Measured properties

composition, source, magnetic anisotropy constant [MJ/m³]
"Co (P63/mmc, hcp, 298 K)", experimental, 0.41
Ni (powder), experimental, -0.0049
"Y2.35Eu0.65Ga1.15Fe3.85O12 (film, uniaxial Ku of [111] epitaxial film, not cubic K1; nominal composition)", experimental, 0.00064
"Mn4N (film, antiperovskite, uniaxial Ku, perpendicular easy axis, epitaxial on MgO(001) or SrTiO3(001), demagnetization energy included, along c, 298 K)", experimental, 0.11
"Co (film, cubic, volume part of fourfold in-plane anisotropy, ultrathin epitaxial (001) films on Cu(001), covered with 2 ML Cu, 298 K)", experimental, -0.22
"MnBi (hexagonal, 77 K)", experimental, -0.01
"Co (K1, 298 K)", experimental, 0.41
"Fe3Si (Fm-3m, D0_3 (AlFe3 type), 0 K)", experimental, 0.011
"Fe0.20Co0.15Ni0.65 (Fm-3m, fcc, K1; alloy percentages not stated as at.% or wt.%, 295 K)", experimental, 0.00091